EuCdGeSe4 has a 2.25 eV gap. What is the gap of Co2Ge3Te3? It is around 0.77 eV.